- Sn (tetragonal, 298 K): elastic constant C66 (measured) 22.6 GPa
- Ag2SO4(NH3)4 (P-421c, 293 K): elastic constant C66 (measured) 11.6 GPa
- TeO2 (tetragonal): elastic constant C66 (measured) 66 GPa
- Mg0.8Fe0.2SiO3 (orthorhombic): elastic constant C66 (measured) 77.6 GPa